Task: give the experimental result for Pb3MgNb2O9 (ceramic, perovskite, relaxor, diffuse transition).
Answer: ferroelectric Curie temperature -10 °C